Reported measurements

Experiment gives Pb5SbAsS8 (geocronite) a monoclinic angle β of 118 °.

Experiments find that Rb2ZnSn2S6 (monoclinic, 183 K) has a monoclinic angle β of 113.12 °.

Experiment gives CsTbP2O7 a monoclinic angle β of 104.28 °.

Experiments find that Ca(NH4)NaP2O7(H2O)3 has a monoclinic angle β of 103.31 °.

Experiments find that VO2 (M3) has a monoclinic angle β of 91.7 °.

Experiment gives SrSiO3 (monoclinic) a monoclinic angle β of 111.51 °.

Experiment gives HgV2O6 (α) a monoclinic angle β of 107.23 °.

Experiments find that CaSi2O2N2 has a monoclinic angle β of 102.04 °.

Experiment gives NaBePO4 (beryllonite) a monoclinic angle β of 90 °.

Experiments find that Al13Co4 (monoclinic Al13Os4 type) has a monoclinic angle β of 116 °.

Experiments find that Ba4LaGe3SbSe13 (monoclinic) has a monoclinic angle β of 103.46 °.

Experiment gives Tb2(OH)4SO4 (powder) a monoclinic angle β of 99.217 °.

Experiments find that TcAl4 (WAl4 type) has a monoclinic angle β of 100 °.

Experiment gives NaAlP2O7 (NaFeP2O7 (II) type) a monoclinic angle β of 111.75 °.

Experiment gives CaTiSiO5 (titanite (sphene)) a monoclinic angle β of 120 °.

Experiment gives Na2Fe2Ti6O16 (freudenbergite) a monoclinic angle β of 107.1 °.

Experiment gives HfSe3 a monoclinic angle β of 97.78 °.

Experiments find that GdCl3(H2O)6 (298 K) has a monoclinic angle β of 93.65 °.

Experiments find that Cr2V4O13 (powder, monoclinic) has a monoclinic angle β of 109.64 °.

Experiment gives Sr0.58Ba0.30Ca0.15Al2Si6O16(H2O)4.9 (brewsterite) a monoclinic angle β of 94.3 °.

Experiment gives Ba(ClO3)2(H2O) (monoclinic) a monoclinic angle β of 93.7 °.

Experiment gives Tl2Te3 (monoclinic) a monoclinic angle β of 73 °.

Experiment gives CaSiO3 (parawollastonite, 298 K) a monoclinic angle β of 95.4 °.

Experiments find that K2Mn(NH2)4 has a monoclinic angle β of 105.94 °.

Experiments find that Rb2Ag4S3 (powder, K2Ag4S3 type) has a monoclinic angle β of 108.6 °.

Experiments find that Fe7Si8O22(OH)2 (grunerite, 298 K) has a monoclinic angle β of 101.77 °.

Experiments find that Tb2CoMnO6 (double perovskite) has a monoclinic angle β of 90.01 °.

Experiments find that NdRbP4O12 (monoclinic, PrNH4P4O12 type) has a monoclinic angle β of 112.34 °.

Experiment gives AlPO4(H2O)2 (metavariscite, monoclinic, axis setting with a shortest) a monoclinic angle β of 90 °.

Experiments find that BiMnO3 (powder, distorted perovskite, monoclinic C2, 20 K) has a monoclinic angle β of 110.6 °.

Experiment gives CaAl2(PO4)2(OH)2(H2O) (gatumbaite) a monoclinic angle β of 91 °.

Experiment gives SiH3I a monoclinic angle β of 103.1 °.